Measured properties

Al2SiO5 (at 589 nm, andalusite, gamma minus alpha) was studied experimentally, and its birefringence equals 0.011.
CaSnSi3O9(H2O)2 (at 589 nm, stokesite) was studied experimentally, and its birefringence equals 0.01.
As measured, K2Ca2Mg(SO4)4(H2O)2 (at 589 nm, polyhalite, gamma minus alpha) is found to have a birefringence of 0.02.
SiO2 (at 643 nm, quartz) was studied experimentally, and its birefringence equals 0.009.